Reported measurements

Q: What melting point has been measured for CdI2?
A: 377 °C.

Q: What melting point has been measured for Cu2O (congruent)?
A: 1225 °C.

Task: give the experimental result for NaNO3.
Answer: melting point 314 °C

Task: give the experimental result for Eu3SiO5 (incongruent, approximate).
Answer: melting point 1800 °C

Q: What melting point has been measured for Cu2ZnSn3S8 (tetragonal, incongruent)?
A: 700 °C.

Q: What melting point has been measured for XeF5AsF6 (monoclinic)?
A: 130.5 °C.

Q: What melting point has been measured for Ca5(PO4)3(OH) (apatite)?
A: 1614 °C.

Q: What melting point has been measured for TaC (Fm-3m, rocksalt)?
A: 3985 °C.